Laboratory data

| composition | second-harmonic coefficient [pm/V], experimental |
|---|---|
| KNbO3 (at 1064 nm, d32, relative measurement) | 12.4 |
| LiB3O5 (at 1064.2 nm, d32, absolute value) | 0.85 |
| Ag3AsS3 (at 10600 nm, proustite, d22) | 16.6 |
| SiO2 (at 1064 nm, α-quartz, d111 (d11)) | 0.3 |
| LiNbO3 (at 1150 nm, d31) | -5.4 |
| LiH2PO3 (at 1064 nm, d31, relative to quartz d11) | 0.035 |
| BaMgF4 (at 1064 nm, d33) | 0.0094 |
| GaAs (F-43m, at 1060 nm, zincblende, d14) | 140 |